Measured properties

## C (diamond, 298 K)
Measured results
standard entropy: 0.6 cal/(mol K)

## NaAlSi2O6 (dehydrated analcime, 298 K)
Measured results
standard entropy: 42 cal/(mol K)